By experiment, one obtains for Si (for P) an activation energy of diffusion of 3.33 eV. Measurements on GaAs (anomalous diffusion, for Zn) yield an activation energy of diffusion of 2.49 eV.